Values from experiment

Measurements on HNO3(H2O)3 (P212121) yield a melting point of -18.47 °C.
Measurements on NaI (Tl-doped) yield a melting point of 651 °C.
By experiment, one obtains for AlCl3 (above 1 atm sublimation point, under own vapour pressure) a melting point of 192.4 °C.
By experiment, one obtains for Cs3BiBr6 (congruent) a melting point of 620 °C.
By experiment, one obtains for H2SO4 a melting point of 8.6 °C.
Measurements on Pd3P (congruent) yield a melting point of 1047 °C.
Measurements on Fe (ingot iron, 99.9+% purity) yield a melting point of 1535 °C.
By experiment, one obtains for SnS (black phosphorus type) a melting point of 882 °C.
By experiment, one obtains for SnTe (Fm-3m, rock-salt) a melting point of 804 °C.
Measurements on Ag2Te (maximum of liquidus curve) yield a melting point of 955 °C.
Measurements on NH3(H2O) (solid) yield a melting point of -79 °C.
Measurements on KH2PO4 yield a melting point of 255 °C.
Measurements on WO2 (in N2) yield a melting point of 1550 °C.
By experiment, one obtains for W2B a melting point of 2740 °C.
By experiment, one obtains for RbNO3(HNO3)2 a melting point of 45 °C.
Measurements on Li2GeO3 yield a melting point of 1238 °C.